composition & method & Debye temperature [K] \\
\hline
Ba8Zn7Si39 (type-I clathrate, diffraction) & experiment & 455 \\
Ge (low-temperature limit, from T^3 law, calorimetric) & experiment & 370 \\
KCl (Fm-3m, NaCl structure, low-temperature limit, calorimetric, 0 K) & experiment & 233 \\
La (fitted where Cv is about half the Dulong-Petit value, calorimetric) & experiment & 132 \\
C (graphite, along c) & experiment & 760 \\
SiC & experiment & 1030 \\
Ba8Ag2.3Ge41.9 (diffraction) & experiment & 269 \\
Cd (P63/mmc, hcp, low-temperature limit (0 K), calorimetric) & experiment & 209 \\
FeS2 (calorimetric) & experiment & 645 \\
Al (calorimetric) & experiment & 400 \\
ZnS (limit T to 0 K, calorimetric) & experiment & 315 \\
Al (fitted to heat capacity curve, calorimetric) & experiment & 398 \\
Re (P63/mmc, hcp, elastic) & experiment & 421 \\
Sm3Ga5O12 (Ia-3d, garnet, from room-temperature elastic constants, elastic, 293 K) & experiment & 510.5 \\
YBa2Cu3O7 (approximate value) & experiment & 400 \\
Sm (limit T to 0 K, calorimetric) & experiment & 169 \\
Nb0.75Zr0.25 (Im-3m, bcc, calorimetric) & experiment & 246 \\
Tb (α', value at 0 K, calorimetric) & experiment & 169.6 \\
Fe (bcc, from cutoff of phonon density of states) & experiment & 417 \\
As2O3 (effective value at T near half the Debye temperature, calorimetric) & experiment & 140 \\
ZnTe (extrapolated to 0 K, calorimetric) & experiment & 219.3 \\
Te (trigonal, in the basal plane) & experiment & 140 \\
CsBr (Pm-3m, CsCl structure, Hill average of single-crystal constants, elastic, 300 K) & experiment & 136.6 \\
Nb0.058Mo0.346Re0.139Ru0.380Rh0.077 (hcp) & experiment & 338 \\
Fe (bcc) & experiment & 373 \\
Ir (fcc) & experiment & 420 \\
KO2 & experiment & 208 \\
NaF (limit as T approaches 0 K) & experiment & 492 \\
Zn (from Mössbauer recoilless fraction, along c) & experiment & 149 \\
Mg (measured at about half the Debye temperature) & experiment & 400 \\
KCl (Debye fit to heat capacity at T near Debye temperature, calorimetric) & experiment & 230 \\
Al65Cu20Ru15 (icosahedral quasicrystal, Mackay-type, calorimetric) & experiment & 500 \\